composition, source, defect level above the valence band [eV]
"Ge (dopant ionization energy, extrinsic photoconductor, for Be)", measured, 0.023
"Si (ion-implanted and annealed, for {311} interstitial rod defect)", measured, 0.5
"Ge (acceptor, for Cu)", measured, 0.041
"Si (triple acceptor, first level, for Cu)", measured, 0.24
"InSb (double acceptor, first level, for Cu)", measured, 0.023
"Si (acceptor, thermal ionisation energy, for Tl)", measured, 0.23
"Ge (donor, +/0, substitutional, for Ag)", measured, 0.035
"Si ((+/0) transition, after 20 MeV Br ion irradiation, for interstitial carbon-interstitial oxygen pair)", measured, 0.36
"GaP (F-43m, zincblende, acceptor, Ga site, for Mg)", measured, 0.06
"SiC (6H, acceptor, D centre, B on Si site, for boron-carbon vacancy pair)", measured, 0.55
"Ge (double acceptor, first ionization, for Mn)", measured, 0.16
"Ge (acceptor, for Ag)", measured, 0.5
"NiO (film, acceptor, (0/-1) transition, sputtered in pure Ar, for Ni vacancy, 303 to 393 K)", measured, 0.35
"Si (acceptor (-/0), interstitial, for Mn)", measured, 1.1